Experiments find that Li0.31ZrNCl (powder, YOF type) has a superconducting temperature of 11.3 K. Experiment gives PbMo6S8 (rhombohedral, Mo3Se4-derived) a superconducting temperature of 15 K.